Experimental results

As measured, GaN (1e+18 carriers per cm³, n-type, along c, 298 K) is found to have a thermal conductivity of 2 W/(cm K).

As measured, Ce2S3 (resolidified from melt, 973 K) is found to have a thermal conductivity of 0.007 W/(cm K).

CdTe (F-43m, zincblende, approximate) was studied experimentally, and its thermal conductivity equals 0.0628 W/(cm K).

C (Fd-3m, film, diamond, CVD polycrystalline film 0.31 mm thick, in-plane, sample SQ-X) was studied experimentally, and its thermal conductivity equals 8 W/(cm K).

GaP (n-type, 300 K) was studied experimentally, and its thermal conductivity equals 0.77 W/(cm K).

Cu (commercial purity, electrolytic (ETP), 298 K) was studied experimentally, and its thermal conductivity equals 3.9 W/(cm K).

As measured, GaAs (300 K) is found to have a thermal conductivity of 0.47 W/(cm K).

Ge (n-type, low resistivity (0.00145 ohm cm), 973 K) was studied experimentally, and its thermal conductivity equals 0.2 W/(cm K).